For MoN, the bandgap is zero.

MoGe2 is metallic, so its bandgap is 0 eV.

How wide is the bandgap in MoSe2? It's 1.1 eV.

Consider YMoB4, which has a bandgap of approximately 0.28 eV.

Mo6Se8 has no bandgap: it is a metal.

GdMo6Se8 has a bandgap of 0 eV. It is a metal.